In the laboratory, PbS (direct at L, 4 K) shows a band gap of 0.29 eV. In the laboratory, Ga0.49In0.51P (298 K) shows a band gap of 1.87 eV. In the laboratory, CdTe (extrapolated to 0 K, from slope of diode recombination current, saturation current activation, 0 K) shows a band gap of 1.6 eV. According to lab measurements, CuInS2 has a band gap of 1.5 eV. In the laboratory, Hg0.77Cd0.23Te (infrared photoconductivity, 4.2 K) shows a band gap of 0.12 eV. In the laboratory, CuGaS2 (I-42d, chalcopyrite, at Gamma, 298 K) shows a band gap of 2.5 eV. In the laboratory, Ga2O3 (bulk) shows a band gap of 4.9 eV. In the laboratory, SiC (R3m, 15R, indirect, exciton gap) shows a band gap of 3.05 eV. According to lab measurements, NiO (rock-salt, approximate) has a band gap of 4.0 eV. According to lab measurements, Se (hexagonal, direct, 4 K) has a band gap of 1.95 eV. In the laboratory, Ga2O3 (approximate value) shows a band gap of 4.7 eV. According to lab measurements, InN (298 K) has a band gap of 0.63 eV.